Laboratory data

Experiments find that CaSO4 (Cmcm, anhydrite, specific gravity of mineral) has a density of 3 g/cm³. Experiments find that Ce (Fm-3m, α, fcc, low-temperature phase) has a density of 8.2 g/cm³. Experiments find that Zr (hcp, marked uncertain, 298 K) has a density of 6.5 g/cm³. Experiment gives NH4Fe(SO4)2(H2O)12 (alum) a density of 1.7 g/cm³. Experiment gives Gd3Sc2Al3O12 (garnet, Cr-doped) a density of 5.8 g/cm³. Experiment gives CdPd(CN)6 (Fm-3m, cubic face-centered) a density of 1.9 g/cm³. Experiment gives AlN (ceramic, sintered substrate with a few % sintering aid) a density of 3.3 g/cm³. Experiment gives (NH4)2SiF6 (Fm-3m) a density of 2 g/cm³. Experiments find that AgInTe2 (I-42d, chalcopyrite) has a density of 6.1 g/cm³. Experiment gives Si3N4 (β) a density of 3.2 g/cm³. Experiments find that Ti7Br16 (orthorhombic) has a density of 4.6 g/cm³. Experiments find that Ca2SnAl2Si6O18(OH)2(H2O)2 (P21/c, eakerite, calculated from X-ray cell) has a density of 2.9 g/cm³. Experiment gives Al2Si4O10(OH)2 (C2/c, pyrophyllite-2M) a density of 2.9 g/cm³. Experiments find that CdSiO3 (monoclinic) has a density of 4.9 g/cm³. Experiments find that Ca3Fe2(SiO4)3 (andradite, typical average for mineral) has a density of 3.9 g/cm³. Experiments find that Al2Si2O5(OH)4 (kaolinite) has a density of 2.6 g/cm³. Experiment gives Ge (diamond type) a density of 5.3 g/cm³. Experiment gives Te (P3121, A8, 300 K) a density of 6.2 g/cm³. Experiment gives Ar (solid, 20 K) a density of 1.8 g/cm³. Experiment gives FeO(OH) (Pnma, α (goethite), 298 K) a density of 4.3 g/cm³. Experiments find that BaCu2Fe16O27 (W-type, X-ray density) has a density of 5.4 g/cm³. Experiments find that HoFe10Mo2 (I4/mmm, ThMn12 type, theoretical density from lattice constants) has a density of 8.7 g/cm³. Experiments find that AlSb (F-43m, zincblende) has a density of 4.3 g/cm³. Experiment gives MnAs (hexagonal) a density of 6.2 g/cm³. Experiment gives MgCl2(H2O)6 (given as specific gravity) a density of 1.6 g/cm³. Experiment gives CoCO3 (R-3c, sphaerocobaltite) a density of 4.2 g/cm³. Experiment gives Os (P63/mmc, hcp, 293 K) a density of 23 g/cm³. Experiments find that Fe0.5Ni0.5Sb3 (Im-3, skutterudite, 298 K) has a density of 7.5 g/cm³. Experiments find that Ge (FCC) has a density of 5.3 g/cm³. Experiments find that Cu3P has a density of 7.1 g/cm³. Experiment gives TlAg2Au3Sb10S10 (criddleite, synthetic, directly measured) a density of 6.9 g/cm³. Experiments find that KBr (298 K) has a density of 2.7 g/cm³.